According to lab measurements, Co has a linear thermal expansion coefficient of 12.23 10⁻⁶/K.
In the laboratory, CdSe (P63mc, wurtzite, along a, 300 K) shows a linear thermal expansion coefficient of 4.13 10⁻⁶/K.
According to lab measurements, Al (Fm-3m, fcc (A1)) has a linear thermal expansion coefficient of 23.13 10⁻⁶/K.
According to lab measurements, BaAl2Si2O8 (monocelsian) has a linear thermal expansion coefficient of 2.3 10⁻⁶/K.